Reported measurements

Experiments find that PbTe (altaite, given as specific gravity) has a density of 8.16 g/cm³.
Experiment gives NH4CrO3F (orthorhombic) a density of 2.22 g/cm³.
Experiment gives MgSiO3 (enstatite (listed as monoclinic)) a density of 3.19 g/cm³.
Experiments find that LiMn2O4 (Fd-3m, spinel) has a density of 4.2 g/cm³.
Experiments find that FeWO4 (ferberite) has a density of 7.45 g/cm³.
Experiment gives NaI (Tl-activated scintillator) a density of 3.678 g/cm³.
Experiment gives BN (polycrystal, hexagonal, pyrolytic BN, zero porosity) a density of 2.26 g/cm³.
Experiments find that Ca5(PO4)3F (laser host, lightly Yb-doped) has a density of 3.19 g/cm³.
Experiment gives Cu2Sb (P4/nmm, cuprostibite, calculated from cell, natural mineral) a density of 8.42 g/cm³.
Experiments find that GaN (hexagonal) has a density of 6.15 g/cm³.
Experiments find that YbAgGe (P-62m, ZrNiAl type, from room-temperature lattice constants, 298 K) has a density of 9.801 g/cm³.
Experiment gives RuO2 (tetragonal, 298 K) a density of 7.05 g/cm³.
Experiment gives KClO3 (312 K) a density of 2.326 g/cm³.
Experiment gives Sb2S3 (red) a density of 4.15 g/cm³.
Experiments find that As2S3 (P21/c, orpiment) has a density of 3.48 g/cm³.
Experiments find that Sb (R-3m, rhombohedral (A7), 298 K) has a density of 6.692 g/cm³.
Experiments find that Au (Fm-3m, gold, specific gravity of mineral) has a density of 19.23 g/cm³.
Experiments find that In2Se3 (α) has a density of 5.67 g/cm³.
Experiment gives Ni (polycrystal, specific gravity, >99% purity, 298 K) a density of 8.9 g/cm³.
Experiments find that S (orthorhombic (rhombic)) has a density of 2.06 g/cm³.
Experiment gives NaNO3 (R-3c, G0_1 type) a density of 2.257 g/cm³.
Experiment gives MnSO4(H2O)4 a density of 2.26 g/cm³.
Experiment gives CuCl2(H2O)2 (eriochalcite, orthorhombic) a density of 2.51 g/cm³.
Experiments find that Fe2TiO5 (pseudobrookite, mineral specific gravity) has a density of 4.39 g/cm³.
Experiments find that FeAsS (arsenopyrite, specific gravity) has a density of 6 g/cm³.
Experiments find that PdNiAs (majakite, X-ray density) has a density of 10.42 g/cm³.
Experiments find that Ba(ClO3)2(H2O)1 (monoclinic, 298 K) has a density of 3.18 g/cm³.
Experiments find that CaMn6SiO12 (I41/acd, neltnerite) has a density of 4.65 g/cm³.
Experiments find that La2O2SO4 has a density of 5.58 g/cm³.
Experiment gives Re2O7(H2O)2 (P21/m, directly measured density) a density of 4.87 g/cm³.
Experiment gives KBa2SnS4Cl (calculated from X-ray cell) a density of 3.924 g/cm³.
Experiments find that CrN (Fm-3m, rock salt (B1), calculated from X-ray lattice constant) has a density of 6.14 g/cm³.